Laboratory data

Q: What density has been measured for Mn2SiO4 (Pnma, tephroite (olivine), synthetic)?
A: 4.12 g/cm³.

Task: give the experimental result for W (Pm-3n, β (A15, Cr3Si type)).
Answer: density 19.1 g/cm³

Q: What density has been measured for Sr(Cu0.33Sb0.67)O3 (perovskite-type)?
A: 6.283 g/cm³.

Q: What density has been measured for Sr4Sn2Se9 (orthorhombic, calculated from X-ray cell, 200 K)?
A: 5.2 g/cm³.

Task: give the experimental result for Rb22W32O107 (I-4).
Answer: density 6.13 g/cm³

Q: What density has been measured for TeO2 (tetragonal 422)?
A: 6 g/cm³.

Q: What density has been measured for Na2Ca2(Al2Si3O10)3(H2O)8 (mesolite)?
A: 2.26 g/cm³.

Q: What density has been measured for HAl(UO2)(PO4)(OH)3(H2O)4 (ranunculite, measured specific gravity)?
A: 3.4 g/cm³.

Task: give the experimental result for Po (283 K).
Answer: density 9.27 g/cm³

Q: What density has been measured for SiO2 (quartz, X-ray density from cell volume)?
A: 2.649 g/cm³.

Task: give the experimental result for AlAsO4 (trigonal, 293 K).
Answer: density 3.36 g/cm³

Task: give the experimental result for KCN (given as specific gravity).
Answer: density 1.56 g/cm³

Task: give the experimental result for Zn.
Answer: density 7.1 g/cm³

Task: give the experimental result for Pb2Se2O7 (orthorhombic, X-ray density).
Answer: density 6.454 g/cm³

Task: give the experimental result for LiF (Fm-3m, NaCl type).
Answer: density 2.601 g/cm³

Q: What density has been measured for P (white)?
A: 1.85 g/cm³.